Reported measurements

composition, source, core-level binding energy [eV]
"CuCN (2p1/2 main peak, for Cu)", lab-measured, 954.1
"RuS2 (S 2p3/2, lattice sulfur component from peak deconvolution, sulfided Ru surface, for S)", lab-measured, 162.75
"Ce (O1, for Ce)", lab-measured, 38
"Rb3Mo2Cl8H (Mo 3d5/2, for Mo)", lab-measured, 229.8